The band gap in NaInSnS4 amounts to 2.4 eV. The conduction band of CdS (wurtzite) lies 2.42 eV above its valence band.